{"formula": "GdMnB4 (YCrB4 type, 298 K)", "source": "experimental", "unit cell": "a = 5.92 Å"}
{"formula": "Li2AuGa (fcc, 16 atoms per cell)", "source": "experimental", "unit cell": "a = 6.19 Å"}